Measured properties

formula & method & density [g/cm³] \\
\hline
Ca2.627Mn2.778Fe0.519Al0.086Si5.973O18 (bustamite) & experiment & 3.38 \\
NaAlSi3O8 (analbite, 293 K) & experiment & 2.62 \\
In (body-centred tetragonal, 293 K) & experiment & 7.31 \\
Al2(PO4)F2(OH)(H2O)7 (Fddd, fluellite) & experiment & 2.18 \\
ErSi (Pnma, FeB type) & experiment & 7.874 \\
SiO2 (quartz (amethyst)) & experiment & 2.6 \\
Hg (β (tetragonal), calculated from lattice constants, 72 K) & experiment & 14.77 \\
Pd0.473Cu0.527 & experiment & 10.67 \\
K2S (cubic, 287 K) & experiment & 1.805 \\
Ag2N2O2 (303 K) & experiment & 5.75 \\
Mg2V2O7 (triclinic, calculated crystallographic density) & experiment & 3.26 \\
As2O3 (Fd-3m, arsenolite, 298 K) & experiment & 3.865 \\
SnO2 (P42/mnm, cassiterite, natural mineral, specific gravity) & experiment & 6.8 \\
ZnO (zincite) & experiment & 5.68 \\
Co (99% Co, annealed) & experiment & 8.9 \\
KInSn2S6 (trigonal) & experiment & 3.498 \\
Fe2SiO4 & experiment & 4.32 \\
AlSiO3OH (phase Egg) & experiment & 3.84 \\
Cr2O3 (hexagonal, theoretical density) & experiment & 5.21 \\
(Sm0.5La0.5)2(Zr0.8Ce0.2)2O7 (ceramic, pyrochlore, theoretical density from XRD cell) & experiment & 6.3598 \\
Al2SiO5 (P-1, kyanite) & experiment & 3.664 \\
Ir3Fe (Pm-3m, chengdeite, X-ray density) & experiment & 19.3 \\
Na2SnS3 (α (low-temperature), monoclinic, calculated from X-ray cell) & experiment & 3.43 \\
FeCl3 (molysite, 298 K) & experiment & 2.898 \\
Se (amorphous, below glass transition) & experiment & 4.28 \\
Ag0.81In0.14Cd0.05 (15 mass% In, 5 mass% Cd, 298 K) & experiment & 10.17 \\
AlSb (953 K) & experiment & 4.219 \\
UAl8Cu4 (I4/mmm, CeMn4Al8 type) & experiment & 6 \\
Er2Ge2O7 (P41212, X-ray density) & experiment & 6.94 \\
CuEr3GeS7 (hexagonal, calculated from X-ray cell) & experiment & 6.0248 \\
Na2GeO3 (monoclinic) & experiment & 3.31 \\
Al (EC grade, from specific gravity, 293 K) & experiment & 2.703 \\